The bandgap is 3.25 eV for Na2ZnGe2S6, 2.5 eV for As2S3, 3.6 eV for ZnTm2S4 and 2.43 eV for Tm2S3.